Reported measurements

composition	static permittivity (measured)
K2Zn(SO4)2(H2O)6 (second principal value, monoclinic crystal)	6.42
PbZr0.52Ti0.48O3 (film, as-deposited at room temperature by aerosol deposition on Cu, unannealed)	73